Measurements on CoBr2 yield a heat of fusion of 27.2 kJ/mol. Measurements on Hf yield a heat of fusion of 25.5 kJ/mol.